Measurements on Mg0.9994Fe0.0006Al2O4 (Fd-3m, spinel) yield a unit cell of a = 8.087 Å.